composition	defect level below the conduction band (measured) [eV]
CaAlSiN3 (2+ ground state, optical photoionization threshold, approximate, for Eu)	2.9
Si (donor, approximate, for P)	0.045
GaN (carbon-related deep level, for C)	3
FeF3 (film, for fluorine deficiency)	1.1
Si (donor, P-doped Czochralski silicon after prolonged annealing, for oxygen-related shallow donor)	0.04
CdS (donor, on Cd site, approximate value, for In)	0.03
Si (acceptor, charge transition -/0, for divacancy)	0.39
Ge (acceptor, third level, for Au)	0.04
Si (for N)	0.28
PbWO4 (electron trap, optical photoionisation threshold, not thermal depth, for Pb1+-oxygen vacancy centre)	0.9
GaAs (donor, for Pb)	0.0058
C (diamond, donor, single substitutional site, approximate, for N)	1.7
C (diamond, donor, single substitutional, approximate, for N)	1.7
GaAs (donor on Ga site, for Sn)	0.006
ZnS (film, deep electron trap E1, Al-related, n-type ZnS:Al, for Al)	0.21
Si (minority-carrier trap, p-type Czochralski Si, for oxygen precipitate)	0.23
GaN (acceptor, DLTS activation energy, tentative attribution, 1 MeV electron-irradiated n-type, for N interstitial)	0.9